Experimental results

composition, source, unit cell
BaC2 (barium carbide type), measured, c = 7.06 Å
"MgSiO3 (powder, enstatite)", measured, "a = 18.218 Å, b = 8.818 Å, c = 5.176 Å"
UAs2 (P4/nmm), measured, "a = 3.962 Å, c = 8.134 Å"
U0.2Th0.8Al3 (hexagonal), measured, "a = 6.45 Å, c = 4.609 Å"
"Ta5Si3 (I4/mcm, tetragonal)", measured, "a = 9.86 Å, c = 5.05 Å"
"Ca10(SiO4)3(SO4)3(OH)2 (hydroxylellestadite, hexagonal)", measured, a = 9.496 Å
"BaCeO3 (annealed in O2, long axis is a)", measured, "a = 8.78 Å, c = 6.218 Å"
"CoGeMn0.98 (orthorhombic TiNiSi type, 296 K)", measured, "a = 5.947 Å, b = 3.826 Å, c = 7.051 Å"